compound, source, Poisson's ratio
"MnO (isotropic, derived from measured elastic moduli, 300 K)", measured, 0.301
"SiO2 (amorphous, transparent silica glass)", measured, 0.17
"Fe (polycrystal, bcc, Voigt average from single-crystal elastic constants)", measured, 0.275
Au, measured, 0.417
SiC, measured, 0.142
Ta2AlC (211 MAX phase), measured, 0.2
"Zr0.97Y0.06O2.03 (polycrystal, tetragonal)", measured, 0.31
TiC (bulk value), measured, 0.19
"SrF2 (Fm-3m, fluorite, Hill average of single-crystal constants, 300 K)", measured, 0.289
LaB6, measured, 0.2
Pt (annealed), measured, 0.387
"Ho (polycrystal, 298 K)", measured, 0.26
"Bi (polycrystal, cast rod)", measured, 0.33
"W (isotropic average from single-crystal elastic constants, 300 K)", measured, 0.28
"Nb (Im-3m, bcc, 293 K)", measured, 0.38
"Li (Im-3m, bcc, annealed, 298 K)", measured, 0.362
"Mo (Im-3m, polycrystal, bcc, from sound speeds)", measured, 0.3
"Pd (Fm-3m, fcc)", measured, 0.394
B4C, measured, 0.21
"SiC (F-43m, 3C, 298 K)", measured, 0.24
"Si0.8Ge0.2 (polycrystal, n-type, ball milled and hot pressed)", measured, 0.235
Fe (α (bcc)), measured, 0.291
Pu (298 K), measured, 0.21
Yb2O3 (cubic), measured, 0.28
"C (amorphous, film, diamond-like carbon)", measured, 0.17
Pt0.798Ir0.202 (1073 K), measured, 0.384
"Sn (annealed, 293 K)", measured, 0.33
"Al (sheet, approximate handbook value)", measured, 0.35
"RbCaF3 (Pm-3m, perovskite, Hill average of measured single-crystal constants, 298 K)", measured, 0.27
BaTiO3, measured, 0.36
Ni, measured, 0.32
"Si3N4 (ceramic, >99.5% dense sintered ceramic)", measured, 0.25